| formula | unit cell, experimental |
|---|---|
| Cu21.9Zn15.1Sn12.3S3.8Se46.9 (film, composition from EDS, minor secondary phases possible, 298 K) | a = 5.71 Å |
| Cr2Ho2C3 | a = 10.47 Å, b = 3.37 Å, c = 5.54 Å |